By experiment, one obtains for AlMg0.0106 a superconducting temperature of 1.132 K.
By experiment, one obtains for Pr2Ba4Cu7O14.44 (polycrystal, zero resistance, vacuum-reduced and furnace cooled) a superconducting temperature of 15 K.
By experiment, one obtains for Nb3Pb (Pm-3n, A15, highest reported, composition may deviate from 3:1) a superconducting temperature of 8 K.
By experiment, one obtains for HgBa2Ca2Cu3O8 (ceramic, Hg-1223, tetragonal, nominal composition, excess oxygen, sintered 100 h in air) a superconducting temperature of 118 K.
Measurements on Nb0.88V0.12 (A2) yield a superconducting temperature of 5.7 K.
Measurements on La1.85Ba0.15CuO4 (I4/mmm, K2NiF4 type, approximate, bulk superconductivity) yield a superconducting temperature of 35 K.
By experiment, one obtains for SnMo6S8 a superconducting temperature of 11.8 K.
By experiment, one obtains for Tl2Ba2CuO6 (Tl-2201, overdoped) a superconducting temperature of 13 K.
Measurements on PtBi yield a superconducting temperature of 1.24 K.
By experiment, one obtains for Sc2Fe3Si5 (P4/mnc) a superconducting temperature of 4.6 K.
Measurements on Pd2As yield a superconducting temperature of 0.6 K.
Measurements on Ti0.94Mo0.05Al0.01 (α' martensite, as-quenched, modal value of broadened transition) yield a superconducting temperature of 3.1 K.
By experiment, one obtains for K3Ba3C60 a superconducting temperature of 5.6 K.
By experiment, one obtains for LaRu3Si2 a superconducting temperature of 7.2 K.
Measurements on FeSe (monolayer, onset, single layer on SrTiO3, FeTe/Si capped) yield a superconducting temperature of 40.2 K.
Measurements on Ta0.335Nb0.335Hf0.11Zr0.11Sc0.074Cr0.036 (Im-3m, bcc) yield a superconducting temperature of 7.6 K.
Measurements on Mo40Tc60 (Pm-3n, A15) yield a superconducting temperature of 13.4 K.
By experiment, one obtains for CoU (CoU type) a superconducting temperature of 1.7 K.
By experiment, one obtains for Rh3La7 (P63mc, D10_2) a superconducting temperature of 2.58 K.
By experiment, one obtains for ZrN a superconducting temperature of 9.05 K.
Measurements on NbN (film, 4 nm thick film on R-plane sapphire, 10 nm AlN cap deposited at room temperature) yield a superconducting temperature of 12.3 K.
Measurements on Cr3Rh (Pm-3n, A15) yield a superconducting temperature of 0.3 K.
Measurements on Sc3CoC4 (C2/m, polycrystal, onset of broad transition) yield a superconducting temperature of 4.5 K.
Measurements on Nb3Rh (Pm-3n, A15) yield a superconducting temperature of 2.797 K.